Values from experiment

When Tb2(OH)4SO4(H2O)2 (powder) is measured, the monoclinic angle β is 90.091 °.
When Mg2MnO2(BO3) (pinakiolite) is measured, the monoclinic angle β is 95.63 °.